## MnO (Fm-3m, rock salt, Hill average from single-crystal constants, 303 K)
Measured results
shear modulus: 68.9 GPa

## Mg2SiO4 (1200 K)
Measured results
shear modulus: 68.6 GPa

## Sn
Measured results
shear modulus: 17 GPa

## Ni (polycrystal, commercial purity, 99.4% Ni)
Measured results
shear modulus: 75.8 GPa

## Si3N4 (ceramic, hot-pressed)
Measured results
shear modulus: 122 GPa

## K0.75Rb0.25Cl (Fm-3m, rock salt, Hill average from single-crystal constants, 300 K)
Measured results
shear modulus: 8.75 GPa

## TlBr (close to c44, not an isotropic average)
Measured results
shear modulus: 7.58 GPa

## Be3Al2Si6O18 (P6/mcc, beryl, 298 K)
Measured results
shear modulus: 78.8 GPa

## Si (low-temperature limit)
Measured results
shear modulus: 66.57 GPa

## AlSb (F-43m, zincblende, isotropic polycrystal average)
Measured results
shear modulus: 31.1 GPa

## Ag (annealed)
Measured results
shear modulus: 25.9 GPa

## SrCl2 (Fm-3m, fluorite, Hill average of single-crystal constants, 300 K)
Measured results
shear modulus: 14.34 GPa